By experiment, one obtains for Nb (at 605 nm) a refractive index of 2.89.
By experiment, one obtains for Ca6Al2(SO4)3(OH)12(H2O)26 (P31c, at 589 nm, ettringite, natural, Scawt Hill, along c) a refractive index of 1.462.
By experiment, one obtains for PbS (galena, absorbing crystal) a refractive index of 4.3.
Measurements on Te (at 6000 nm, thin-film databook value) yield a refractive index of 4.9.
Measurements on Na0.38K0.008Ca0.612Al1.612Si2.388O8 (at 589 nm, labradorite, natural sample, formula from mol% Ab-An-Or, greatest principal value) yield a refractive index of 1.57.
Measurements on ZrO2 (at 1529.58 nm, cubic, yttria-stabilised cubic zirconia, 298 K) yield a refractive index of 2.1107.
Measurements on CaTiSiO5 (at 589 nm, sphene, natural, near-ideal composition, greatest principal value) yield a refractive index of 2.095.
Measurements on TiO2 (P42/mnm, at 486.1 nm, rutile, in the basal plane) yield a refractive index of 2.7346.